Laboratory data

By experiment, one obtains for InCl2 a refractive index of 1.7.
Measurements on LiAlSi4O10 (P2/c, at 589 nm, petalite, least principal value) yield a refractive index of 1.5.
By experiment, one obtains for TiO2 (I41/amd, anatase, average index) a refractive index of 2.5.
By experiment, one obtains for ZnTe (film, at 550 nm) a refractive index of 3.2.